Experimental results

- V3Au (Pm-3n, A15, partly disordered, long-range order parameter 0.80): superconducting temperature (measured) 0.7 K
- NiBi3: superconducting temperature (measured) 4.06 K
- (V0.93Ce0.07)3Ga (Pm-3n, Cr3Si type): superconducting temperature (measured) 7.5 K
- PtTh (Cmcm, B_f): superconducting temperature (measured) 0.44 K
- Pr2Ba4Cu7O14.28 (polycrystal, onset, vacuum-reduced 72 h, oxygen content approximate): superconducting temperature (measured) 26 K
- Bi0.26Tl0.74 (disordered): superconducting temperature (measured) 4.4 K
- OsTa (I-43m, A12): superconducting temperature (measured) 1.95 K
- Ir5Th (P6/mmm, D2_d): superconducting temperature (measured) 3.93 K
- Mo0.5Pd0.5 (P63/mmc, A3): superconducting temperature (measured) 3.52 K
- Zr0.2Nb0.8 (approximate, maximum of the Zr-Nb system): superconducting temperature (measured) 11 K
- Nb0.494Zr0.428W0.078 (bcc, quenched; composition converted from wt.% analysis): superconducting temperature (measured) 9.1 K
- Er0.7La0.3Ba2Cu3O7 (ceramic, orthorhombic, oxygen content not determined, O7 nominal): superconducting temperature (measured) 86 K
- In (pure crystalline metal): superconducting temperature (measured) 3.41 K
- NbTe2: superconducting temperature (measured) 0.74 K
- YBa2Cu4O8 (Y124): superconducting temperature (measured) 80 K
- ErBa2Cu3O7 (zero resistance): superconducting temperature (measured) 91.5 K
- Mg0.70Zn0.30 (amorphous): superconducting temperature (measured) 0.111 K
- RuSr2YCu2O8 (Ru-1212, approximate, sample dependent): superconducting temperature (measured) 45 K
- La2NiGe3 (P6/mmm, polycrystal, AlB2-derived hexagonal, resistive transition midpoint): superconducting temperature (measured) 0.4 K
- NbO: superconducting temperature (measured) 1.3 K
- Tl0.5Pb0.5Sr2Ca0.8Y0.2Cu2O7: superconducting temperature (measured) 107 K
- HgBa2Ca4Cu5O12 (Hg-1245, oxygen content nominal): superconducting temperature (measured) 110 K
- TiC (half of normal resistance lost): superconducting temperature (measured) 1.1 K
- MoSr2YCu2O8 (polycrystal, 1212-type, onset, oxygen-deficient O8-δ): superconducting temperature (measured) 38 K